{"formula": "Co(ClO3)2(H2O)6", "source": "lab-measured", "density [g/cm³]": 1.92}
{"formula": "Bi2Sr2CaCu2O8 (Fmmm, O2 annealed, oxygen content 8+δ)", "source": "lab-measured", "density [g/cm³]": 6.54}